Values from experiment

| formula | bond length [Å], experimental |
|---|---|
| Ce4Sb3 (I-43d, Th3P4 type, minimum Ce-Ce spacing, for Ce-Ce) | 3.54 |